ZrO2 (ceramic, tetragonal) | measured | density 6.04 g/cm³
CaTiSiO5 (P21/c, titanite, calculated from unit cell, pure composition) | measured | density 3.52 g/cm³
Na3AlF6 (P21/c, cryolite, specific gravity of mineral) | measured | density 2.97 g/cm³
PtTe2 (P-3m1, CdI2 type, slightly Pt-deficient, trace S) | measured | density 9.8 g/cm³